Laboratory data

formula & method & transverse speed of sound [km/s] \\
\hline
Mg1.86Fe0.14SiO4 (Pnma, olivine) & experiment & 4.9 \\